Experimental results

| formula | density [g/cm³], experimental |
|---|---|
| CuSO4(H2O)3 (Cc, bonattite, measured specific gravity) | 2.663 |
| NbCl5 | 2.8 |
| Cu4Fe5S8 (haycockite, calculated from cell) | 4.35 |
| Y | 4.5 |
| NaI (Tl-doped scintillator) | 3.7 |
| BiOCl (tetragonal, 298 K) | 7.72 |
| Pt (fcc) | 21.51 |
| CuN3 | 3.34 |